By experiment, one obtains for PbSeO3 (monoclinic) a monoclinic angle β of 112.98 °. By experiment, one obtains for KAl7(NO3)4Cl2(OH)16(H2O)8 (sveite) a monoclinic angle β of 92.1 °. By experiment, one obtains for Eu2O3 (B-type) a monoclinic angle β of 100.04 °. Measurements on Na3Mn(PO4)(CO3) (sidorenkite) yield a monoclinic angle β of 90.16 °. Measurements on AlCl3 (AlCl3 type) yield a monoclinic angle β of 108.6 °. Measurements on Al4(PO4)3(OH)3 (trolleite) yield a monoclinic angle β of 99.99 °. By experiment, one obtains for PbWO4 (raspite) a monoclinic angle β of 96.3 °. Measurements on MgSiO3 (clinoenstatite, 298 K) yield a monoclinic angle β of 108.33 °. By experiment, one obtains for Mo2S3 (monoclinic) a monoclinic angle β of 102.43 °. Measurements on Mg3Si2O5(OH)4 (clinochrysotile 2Mc1) yield a monoclinic angle β of 93.33 °. By experiment, one obtains for Ca2Mn(AsO4)2(H2O)2 (brandite) a monoclinic angle β of 108.05 °. Measurements on Ni(NH4)4(P3O9)2(H2O)4 yield a monoclinic angle β of 95.89 °.